H2O (ice, 273 K) by measurement -> density 917 kg/m³
Zn (293 K) by measurement -> density 7170 kg/m³
Er (P63/mmc, hcp) by measurement -> density 9000 kg/m³
Si3N4 by measurement -> density 3185 kg/m³